Values from experiment

By experiment, one obtains for Sb2S3 (stibnite, natural mineral, 100 g load) a Vickers hardness of 77 kgf/mm².
Measurements on Ca0.07Ba0.23Co3.95Ni0.05Sb12 (Im-3, polycrystal, skutterudite, 1 N load, 96% dense, 298 K) yield a Vickers hardness of 495 kgf/mm².
By experiment, one obtains for Pt0.923Ti0.077 (2 wt% solute, solution-treated and water-quenched) a Vickers hardness of 180 kgf/mm².
Measurements on Pb4FeSb6S14 (jamesonite, prismatic sections) yield a Vickers hardness of 113 kgf/mm².
Measurements on La yield a Vickers hardness of 40 kgf/mm².
By experiment, one obtains for Ti5Si3 a Vickers hardness of 970 kgf/mm².
Measurements on Mg85Y10Cu5 (amorphous, rapidly quenched ribbon) yield a Vickers hardness of 205 kgf/mm².
By experiment, one obtains for Al2O3 (298 K) a Vickers hardness of 2240 kgf/mm².
By experiment, one obtains for Cu a Vickers hardness of 46 kgf/mm².
By experiment, one obtains for Pt0.517Co0.483 (AuCu I type, 22 wt% Co, quenched from 1200 C, ordered by tempering 1000 h) a Vickers hardness of 240 kgf/mm².
Measurements on Fe2O3 (R-3c, hematite, natural mineral, load-independent corrected value) yield a Vickers hardness of 700 kgf/mm².
Measurements on Pd (film, electrodeposited from P-salt/sulfamate bath, 30 g load) yield a Vickers hardness of 310 kgf/mm².
By experiment, one obtains for Cr23C6 a Vickers hardness of 1050 kgf/mm².
By experiment, one obtains for Pt0.9802Au0.0198 (polycrystal, solution treated and water quenched) a Vickers hardness of 86 kgf/mm².
By experiment, one obtains for Ba0.075Sr0.025Yb0.1Co4Sb12 (Im-3, polycrystal, skutterudite, 1 N load, 99.4% dense, 298 K) a Vickers hardness of 562 kgf/mm².
By experiment, one obtains for NaF a Vickers hardness of 84 kgf/mm².
Measurements on C (Fd-3m, diamond, natural) yield a Vickers hardness of 10000 kgf/mm².
By experiment, one obtains for TiB2 (ceramic, hot pressed, 2.0 kg load) a Vickers hardness of 2226 kgf/mm².
By experiment, one obtains for Pt0.950Au0.050 (5 wt% Au, solution-treated) a Vickers hardness of 80 kgf/mm².
Measurements on NaCl (halite, polished section, 10 um indent diagonal) yield a Vickers hardness of 35 kgf/mm².
By experiment, one obtains for B4C a Vickers hardness of 4000 kgf/mm².
By experiment, one obtains for Sb2Se3 (Pnma, antimonselite, 30 g load, natural mineral) a Vickers hardness of 120 kgf/mm².
By experiment, one obtains for Au0.698Pt0.302 (annealed above 1000 C and quenched) a Vickers hardness of 120 kgf/mm².
By experiment, one obtains for Ti5Si3 (hexagonal) a Vickers hardness of 968 kgf/mm².
By experiment, one obtains for SiC (ceramic, sintered with 2-3 wt% Al2O3) a Vickers hardness of 3000 kgf/mm².
Measurements on Mo (film, sputtered coating) yield a Vickers hardness of 500 kgf/mm².
Measurements on Ru (polycrystal, 99.9% pure, annealed at 1500 C) yield a Vickers hardness of 350 kgf/mm².
Measurements on CuS (covellite) yield a Vickers hardness of 72 kgf/mm².
By experiment, one obtains for MnO(OH) (manganite, mean of range 367-766) a Vickers hardness of 565 kgf/mm².
Measurements on CaF2 (fluorite, polished section, 10 um indent diagonal) yield a Vickers hardness of 248 kgf/mm².
By experiment, one obtains for Na2SrBa2Al4F20 (bøgvadite, 25 g load) a Vickers hardness of 300 kgf/mm².
Measurements on Fe3C (orthorhombic) yield a Vickers hardness of 860 kgf/mm².